Laboratory data

compound & method & pressure derivative of the bulk modulus \\
\hline
CaO (Fm-3m, B1, from high-pressure experiments) & experiment & 4.8 \\
PbF2 (Pnma, cotunnite type) & experiment & 7 \\
B12As2 (rhombohedral (icosahedral), Vinet equation-of-state fit, up to 47 GPa, 298 K) & experiment & 6.4 \\
RbI (Fm-3m, NaCl structure, isothermal, dB_T/dP, 298 K) & experiment & 5.6 \\
Pd & experiment & 5.42 \\
CaS (isothermal, 298 K) & experiment & 4.9 \\
SiO2 (α-quartz, 298 K) & experiment & 6.4 \\
Fe (P63/mmc, hcp, extrapolated to zero pressure from high-pressure equation of state; phase unstable at ambient) & experiment & 5.3 \\